Band gap
- palladium diantimonide: 0 eV
- PtSb: 0 eV